compound	magnetic order (measured)
Fe2N (P-31m, ε)	ferromagnetic
Fe80B20 (amorphous, film, sputtered)	ferromagnetic
CeCuSi	ferromagnetic
DyOs2 (P63/mmc, C14 Laves)	ferromagnetic
FePt0.5Ir0.5	antiferromagnetic
BaSrCu3O4Cl2 (polycrystal, both CuI and CuII spins ordered below about 30 K)	antiferromagnetic
Nd2CuO4 (I4/mmm, T' (Nd2CuO4 type), Cu sublattice)	antiferromagnetic
BaFe12O19 (hexagonal)	ferrimagnetic